Values from experiment

Task: give the experimental result for NH4H2PO4 (point group -42m, r63, 298 K).
Answer: Pockels coefficient 8.5 pm/V

Task: give the experimental result for NH4H2PO4 (ADP, r41).
Answer: Pockels coefficient 23 pm/V

Q: What Pockels coefficient has been measured for LiTaO3 (point group 3m, r51, unclamped)?
A: 20 pm/V.

Task: give the experimental result for BaTiO3 (tetragonal, r42).
Answer: Pockels coefficient 1640 pm/V

Task: give the experimental result for CdS (P63mc, at 10600 nm, wurtzite, effective rc, unclamped).
Answer: Pockels coefficient 5.2 pm/V

Q: What Pockels coefficient has been measured for CdS (at 633 nm, hexagonal, point group 6mm, r51)?
A: 1.6 pm/V.

Task: give the experimental result for ZnO (P63mc, at 630 nm, wurtzite, r33, clamped, magnitude, sign opposite to r13).
Answer: Pockels coefficient 2.6 pm/V

Q: What Pockels coefficient has been measured for Ba2NaNb5O15 (at 633 nm, r13, unclamped, absolute value)?
A: 15 pm/V.

Q: What Pockels coefficient has been measured for CdTe (at 10600 nm, r14, unclamped, high-resistivity, from n^3 r14 with n = 2.69)?
A: 6.16 pm/V.

Task: give the experimental result for BaTiO3 (at 546 nm, tetragonal, r51, clamped).
Answer: Pockels coefficient 820 pm/V

Task: give the experimental result for LiNbO3 (r13, unclamped).
Answer: Pockels coefficient 9.6 pm/V

Q: What Pockels coefficient has been measured for ZnS (at 633 nm, wurtzite, r13, unclamped)?
A: 0.92 pm/V.